[lab-measured] Ag (DC conductivity, 298 K): resistivity = 1.62 μΩ cm